Experimental results

LaGe (FeB type) was studied experimentally, and its unit cell equals a = 8.486 Å.

As measured, AgLaNb2O7 (I41/acd) is found to have a unit cell of a = 7.776 Å, c = 42.587 Å.